CuCl (ZnS type) by measurement -> unit cell a = 5.42 Å
Ti2GaC (P63/mmc) by measurement -> unit cell a = 3.07 Å, c = 13.52 Å
Fe3Al (film, κ1, cF16, precipitates in Cu-Al-Fe coating, containing about 12 at.% Cu) by measurement -> unit cell a = 5.79 Å
Pr1.105Fe4B4 (Fe-B sublattice subcell of composite structure, 298 K) by measurement -> unit cell c = 3.88 Å
YBa2Cu3O6 (tetragonal) by measurement -> unit cell a = 3.863 Å, c = 11.83 Å
PtB (P63/mmc, anti-NiAs type, 298 K) by measurement -> unit cell a = 3.358 Å, c = 4.058 Å
NH4Al(SO4)2(H2O)12 (Pa-3, tschermigite) by measurement -> unit cell a = 12.215 Å
Nb4Co4Si7 (I4/mmm, Co4Zr4Ge7 type) by measurement -> unit cell a = 12.557 Å, c = 4.981 Å
Cs2FeF5 by measurement -> unit cell a = 7.84 Å, b = 5.95 Å, c = 12.57 Å
CuMg0.5Mn1.5O4 (Fd-3m, spinel) by measurement -> unit cell a = 8.31 Å
Y4Al(SiO4)2(OH)2F5 (kuliokite-(Y)) by measurement -> unit cell a = 8.606 Å, b = 8.672 Å, c = 4.317 Å
Be22Re (complex cubic) by measurement -> unit cell a = 11.56 Å
FeTe2O5Br by measurement -> unit cell a = 13.346 Å, b = 6.59 Å, c = 14.242 Å
K5Hg7 (orthorhombic) by measurement -> unit cell a = 10.06 Å, b = 19.45 Å, c = 8.34 Å
TaPO5 (powder, β) by measurement -> unit cell a = 13.07 Å, b = 5.281 Å, c = 13.24 Å
ThSi2 (hexagonal) by measurement -> unit cell a = 4.136 Å, c = 4.126 Å
MnS (Fm-3m, rock-salt (NaCl type)) by measurement -> unit cell a = 5.2 Å
CaGe by measurement -> unit cell a = 4 Å, b = 4.58 Å, c = 10.84 Å
Ca2MnO4 (I4/mmm, powder, K2NiF4 type, along c, 298 K) by measurement -> unit cell c = 12.06 Å
Gd3Zn2GaGe2O12 (Ia-3d, garnet) by measurement -> unit cell a = 12.464 Å
Ca9SrCO3(PO4)6 (P63/m, H5_7 type) by measurement -> unit cell a = 9.45 Å
KNbO3 (Pm-3m, cubic perovskite, 783 K) by measurement -> unit cell a = 4.025 Å
MgMoO4(H2O)2 (powder) by measurement -> unit cell a = 8.579 Å, b = 10.196 Å, c = 5.908 Å
CuTe (orthorhombic, CuTex, x between 0.93 and 1.00) by measurement -> unit cell a = 3.15 Å, b = 4.07 Å, c = 6.92 Å